Reported measurements

Q: What core-level binding energy has been measured for Li1.2Mn0.54Ni0.13Co0.13O2 (layered, 2p3/2, Ni3+, for Ni)?
A: 855.5 eV.

Task: give the experimental result for LiCl (1s, relative to Fermi level, for Li).
Answer: core-level binding energy 55.4 eV

Task: give the experimental result for Ir (3p3/2, for Ir).
Answer: core-level binding energy 2551 eV

Q: What core-level binding energy has been measured for Na2SnO3(H2O)3 (1s, for Na)?
A: 1071.1 eV.

Task: give the experimental result for Tm(IO3)3 (4f, ionization energy from vacuum level, main peak, for Tm).
Answer: core-level binding energy 17.2 eV

Q: What core-level binding energy has been measured for TiO2 (film, 2p, raw data, oxide grown on Ti-Al-N film by long oxidation, for Ti)?
A: 458.3 eV.

Q: What core-level binding energy has been measured for Li2Si2O5 (amorphous, O 1s, non-bridging oxygen, un-nucleated glass, C 1s at 284.8 eV, for O)?
A: 529.2 eV.

Q: What core-level binding energy has been measured for WO3 (monoclinic, 4f7/2, for W)?
A: 35.9 eV.

Q: What core-level binding energy has been measured for Zr76Fe24 (amorphous, 2p3/2, relative to Fermi level, for Fe)?
A: 706.9 eV.

Task: give the experimental result for Na2MoO4 (3d5/2, C 1s = 285.0 eV reference, for Mo).
Answer: core-level binding energy 232.4 eV

Q: What core-level binding energy has been measured for Mg (P63/mmc, film, (0001) face, hcp, 2p, approximate, surface and bulk components unresolved, for Mg)?
A: 49.5 eV.

Task: give the experimental result for As (M2 (3p1/2), for As).
Answer: core-level binding energy 147 eV